Measured properties

compound & method & thermal conductivity [W/(m K)] \\
\hline
Nb (bcc, 293 K) & experiment & 52.7 \\
Bi0.5Sb1.5Te2.91Se0.09 (lattice part, p-type, Te doped, 298 K) & experiment & 0.96 \\